Reported measurements

ZnS (at 633 nm, wurtzite, r33, clamped) by measurement -> Pockels coefficient 1.8 pm/V
LiNbO3 (at 3390 nm, r13, clamped) by measurement -> Pockels coefficient 6.5 pm/V
HgS (at 633 nm, trigonal (32), r41, unclamped) by measurement -> Pockels coefficient 1.5 pm/V
Tl2Cd2(SO4)3 (at 546 nm, r41, unclamped) by measurement -> Pockels coefficient 0.37 pm/V
RbH2PO4 (r63) by measurement -> Pockels coefficient 16 pm/V
Bi12GeO20 (at 500 nm, r41) by measurement -> Pockels coefficient 3.4 pm/V
Ba2NaNb5O15 (point group mm2, r42, unclamped) by measurement -> Pockels coefficient 92 pm/V
KH2PO4 (at 546 nm, tetragonal (-42m), r63) by measurement -> Pockels coefficient 10 pm/V
LiTaO3 (at 633 nm, r51, clamped) by measurement -> Pockels coefficient 20 pm/V
KH2AsO4 (tetragonal (-42m), r41) by measurement -> Pockels coefficient 12 pm/V
Ba2NaNb5O15 (at 633 nm, orthorhombic, r23, at 90 MHz) by measurement -> Pockels coefficient 6.1 pm/V
LiTaO3 (at 632.8 nm, 3m, r13, unclamped, near-stoichiometric Li/Ta=0.992) by measurement -> Pockels coefficient 9.2 pm/V
Ba2NaNb5O15 (at 633 nm, r51, unclamped, absolute value) by measurement -> Pockels coefficient 90 pm/V
LiNbO3 (at 633 nm, trigonal (3m), r33, unclamped) by measurement -> Pockels coefficient 31 pm/V
CuGaS2 (I-42d, at 633 nm, r41, 298 K) by measurement -> Pockels coefficient 1.8 pm/V
Sr0.50Ba0.50Nb2O6 (at 633 nm, 4mm, effective rc, clamped) by measurement -> Pockels coefficient 90 pm/V
LiNbO3 (R3c, r13, unclamped, corrected for piezoelectric strain) by measurement -> Pockels coefficient 9.4 pm/V
BaTiO3 (tetragonal perovskite, r33) by measurement -> Pockels coefficient 97 pm/V
Bi12SiO20 (at 510 nm, r41, unclamped) by measurement -> Pockels coefficient 4.4 pm/V
LiNbO3 (at 3390 nm, effective rc, unclamped) by measurement -> Pockels coefficient 18 pm/V
ZnS (at 633 nm, wurtzite, r33, unclamped) by measurement -> Pockels coefficient 1.9 pm/V
LiNbO3 (at 630 nm, r51, 298 K) by measurement -> Pockels coefficient 33 pm/V
KH2AsO4 (r63, unclamped, 298 K) by measurement -> Pockels coefficient 11 pm/V
(Pb(Mg0.3333Nb0.6667)O3)0.67(PbTiO3)0.33 (effective linear coefficient r_c) by measurement -> Pockels coefficient 182 pm/V
CdS (at 3390 nm, r51) by measurement -> Pockels coefficient 2 pm/V
KH2PO4 (at 500 nm, r63) by measurement -> Pockels coefficient 9.5 pm/V
CuCl (at 633 nm, zincblende, r41, clamped) by measurement -> Pockels coefficient 2.4 pm/V
Ba2NaNb5O15 (point group mm2, r13, unclamped) by measurement -> Pockels coefficient 15 pm/V
NH4H2PO4 (tetragonal, point group -42m, r63, clamped) by measurement -> Pockels coefficient 4.1 pm/V
LiNbO3 (R3c, at 633 nm, lithium niobate type, effective rc = r33-(no/ne)^3 r13, clamped) by measurement -> Pockels coefficient 21 pm/V
GaAs (at 10600 nm, r41, high frequency (clamped)) by measurement -> Pockels coefficient 1.5 pm/V
InP (at 1208 nm, r41, clamped) by measurement -> Pockels coefficient -1.5 pm/V